In the laboratory, FeO (298 K) shows a density of 5.9 g/cm³.
According to lab measurements, Yb5S(SiO4)3 (hexagonal, X-ray density) has a density of 7.3 g/cm³.
In the laboratory, BaMg2Sb2 (P-3m1, Al2CaSi2 type) shows a density of 4.5 g/cm³.
In the laboratory, CsPr(SO4)2 (Pnna, orthorhombic, X-ray density) shows a density of 4.2 g/cm³.
In the laboratory, MgSO4(H2O)7 (epsomite, calculated from unit cell) shows a density of 1.7 g/cm³.
In the laboratory, TiP shows a density of 4.3 g/cm³.
According to lab measurements, YB66 (Fm-3c, 303 K) has a density of 2.5 g/cm³.
According to lab measurements, Sb2AsS2 (pääkkönenite, calculated from X-ray cell) has a density of 5.2 g/cm³.
According to lab measurements, Ba1.6PBr0.2 (I-43d, anti-Th3P4 type) has a density of 4.7 g/cm³.
According to lab measurements, Se (trigonal, 298 K) has a density of 4.8 g/cm³.
In the laboratory, VBe2 shows a density of 3.8 g/cm³.
In the laboratory, Mg (293 K) shows a density of 1.7 g/cm³.
In the laboratory, Bi2Se3 (793 K) shows a density of 7.3 g/cm³.
According to lab measurements, Ca2(HPO4)(SO4)(H2O)4 (ardealite, fine-grained powdery natural material) has a density of 2.3 g/cm³.
In the laboratory, CsSmSiS4 (orthorhombic, X-ray density) shows a density of 3.8 g/cm³.
In the laboratory, SiO2 (α-quartz) shows a density of 2.7 g/cm³.
According to lab measurements, Si3N4 (bulk) has a density of 3.1 g/cm³.
In the laboratory, ZnTeO3 (experimental, not X-ray density) shows a density of 5.3 g/cm³.
According to lab measurements, PuAs has a density of 10 g/cm³.
According to lab measurements, RbGaGeS4 (orthorhombic, calculated from X-ray cell) has a density of 3.2 g/cm³.
According to lab measurements, (NH4)2PdCl6 (298 K) has a density of 2.4 g/cm³.
According to lab measurements, Mo2B (tetragonal, theoretical density) has a density of 9.3 g/cm³.
In the laboratory, Re shows a density of 21 g/cm³.
In the laboratory, InP (F-43m, zinc blende, computed from lattice constant) shows a density of 4.8 g/cm³.
According to lab measurements, ZnSeO3(H2O)2 (monoclinic) has a density of 3.5 g/cm³.
In the laboratory, MoBe12 shows a density of 3 g/cm³.
In the laboratory, V (initial density of shock samples) shows a density of 6.1 g/cm³.
According to lab measurements, NbP (β) has a density of 6.5 g/cm³.
According to lab measurements, Os (rounded to integer) has a density of 23 g/cm³.
In the laboratory, PbB4O7 shows a density of 5.8 g/cm³.
According to lab measurements, LiInS2 has a density of 3.5 g/cm³.
In the laboratory, Sb (298 K) shows a density of 6.7 g/cm³.